- LiIO3 (clamped, along c): static permittivity (measured) 6.5
- AgCl (at 5 K or lower, 5 K): static permittivity (measured) 9.5
- GaAs (298 K): static permittivity (measured) 12
- KSr2Nb5O15 (tetragonal, small-signal, along a, 298 K): static permittivity (measured) 1200
- Ba0.94Sr0.06Zr0.18Ti0.82O3 (ceramic, at 200 Hz, tape cast): static permittivity (measured) 1818
- (BaTiO3)0.7(La(Mg0.5Ti0.5)O3)0.3 (ceramic, at 4.55 GHz): static permittivity (measured) 105.8
- Ca5Co4(VO4)6 (ceramic, microwave frequency, sintered at 875 C): static permittivity (measured) 10.1
- CdSnP2 (I-42d, chalcopyrite): static permittivity (measured) 11.8
- BaHf0.5Ti0.5O3 (film, at 100 kHz, polycrystalline film after rapid thermal anneal at 700 °C): static permittivity (measured) 90
- SiO2 (amorphous, fused quartz, same value 60 Hz to 1 GHz, 298 K): static permittivity (measured) 3.78
- Y3Al5O12 (garnet): static permittivity (measured) 10.6
- CaZr0.4Ti0.6O3 (ceramic, microwave frequency): static permittivity (measured) 118
- PbZr0.378Ti0.400W0.110Mg0.033Zn0.077O3 (ceramic, perovskite, poled, constant stress, along poling axis): static permittivity (measured) 2635
- BaBr2(H2O)2 (powder, at 63 MHz, powder value converted to compact solid, 291 K): static permittivity (measured) 10.95
- Mg2SiO4 (ceramic, forsterite, insulator ceramic, not fully dense, at 1 MHz, 293 K): static permittivity (measured) 6
- ZnTiO3 (R-3, ceramic, ilmenite, microwave, near 10 GHz, 298 K): static permittivity (measured) 21
- ZnTiO3 (R-3, ceramic, ilmenite, microwave, 10 GHz): static permittivity (measured) 19
- GaAs (unclamped, low frequency): static permittivity (measured) 12.3
- Sm2BaCu0.5Zn0.5O5 (ceramic, sintered at 1280 C): static permittivity (measured) 13.4
- Ba3MgTa2O9 (ceramic, perovskite, at 7 GHz): static permittivity (measured) 25
- SiO2 (amorphous, fused silica, second sample, 100 Hz to 10 kHz, 298 K): static permittivity (measured) 3.78
- Sm0.4Y0.6TiNbO6 (ceramic, at microwave frequency): static permittivity (measured) 20.5
- La0.6667Ca0.6667Zr0.3333Ti0.3333O3 (ceramic, microwave frequency): static permittivity (measured) 18
- Pb0.99Ca0.006Nb1.98Ti0.01O5.986 (ceramic, orthorhombic tungsten bronze, doped with 0.2 wt% CeO2, poled, at 1 kHz, constant stress, along poling direction, 298 K): static permittivity (measured) 250